Measured properties

According to lab measurements, C (powder, graphite, isosteric heat, zero-coverage limit, graphitized carbon black, for H2, 114 K) has a heat of adsorption of 1.293 kcal/mol. In the laboratory, Mn (for H2) shows a heat of adsorption of 17 kcal/mol. In the laboratory, C (graphite, isosteric, zero-coverage limit, for C6H6) shows a heat of adsorption of 9.25 kcal/mol. In the laboratory, MnO (initial heat, fast chemisorption, for CO) shows a heat of adsorption of 64.4 kcal/mol. In the laboratory, CoCl2 (zero surface coverage, for 1-hexene, 323 to 353 K) shows a heat of adsorption of 8.34 kcal/mol. According to lab measurements, Ni ((100) face, for CO, 350 K) has a heat of adsorption of 30 kcal/mol. According to lab measurements, W (desorption energy, for Xe) has a heat of adsorption of 10 kcal/mol. According to lab measurements, Cr (film, for H2, 298 K) has a heat of adsorption of 45 kcal/mol.